Reported measurements

composition, source, cohesive energy [eV per atom]
"GaSb (F-43m, zincblende)", lab-measured, 2.99
"GaP (F-43m, zincblende)", lab-measured, 3.65
Ru (hcp), lab-measured, 6.74
"Zn (P63/mmc, hcp)", lab-measured, 1.35